Laboratory data

When GaSb ((100) face, p-type) is measured, the work function is 4 eV. Researchers measured LaB6 (Richardson constant 73 A/cm2K2) and found that its work function is 2.7 eV. When Fe (Im-3m, bcc) is measured, the work function is 4.7 eV. When W (average of literature values) is measured, the work function is 4.5 eV. When TbB6 is measured, the work function is 3.3 eV. When Rb (polycrystal) is measured, the work function is 2.3 eV. Researchers measured Ag (electrode layer) and found that its work function is 4.6 eV. Researchers measured LaB6 ((110) face, effective work function, B/La 6 to 7, 1700 K) and found that its work function is 3 eV. Researchers measured Sn and found that its work function is 4.4 eV. When Cr3B4 is measured, the work function is 3.1 eV. When Cs is measured, the work function is 1.9 eV. Researchers measured Si and found that its work function is 4.3 eV. Researchers measured Nb (Im-3m, (110) face, bcc) and found that its work function is 4.7 eV. Researchers measured W ((123) face) and found that its work function is 4.6 eV. Researchers measured C (Richardson plot value, not corrected for temperature dependence, 1300 to 2200 K) and found that its work function is 4.4 eV. When Al is measured, the work function is 4.1 eV. Researchers measured Rh (fcc) and found that its work function is 4.9 eV. Researchers measured Zn (polycrystal, less well substantiated) and found that its work function is 4.3 eV. When GaSb is measured, the work function is 4.2 eV. When Pt (average value) is measured, the work function is 5.4 eV. Researchers measured Pt ((100) face, (1x1) surface, prepared by hydrogen adsorption) and found that its work function is 5.8 eV. When Ag (fcc) is measured, the work function is 4.3 eV. When Cu (polycrystal or average over low-index faces) is measured, the work function is 4.7 eV. When Rb (polycrystal, flagged as not well substantiated) is measured, the work function is 2.2 eV. When Ca (mean of literature values) is measured, the work function is 2.8 eV. Researchers measured NiSi (approximate value) and found that its work function is 4.8 eV. When Pt (polycrystal) is measured, the work function is 5.4 eV. When Pr (mean of literature values) is measured, the work function is 2.7 eV. Researchers measured B and found that its work function is 4.6 eV. Researchers measured Ba and found that its work function is 2.7 eV. Researchers measured Th and found that its work function is 3.3 eV. Researchers measured Ni (film, polycrystalline film deposited at 77 K, before sintering) and found that its work function is 4.5 eV.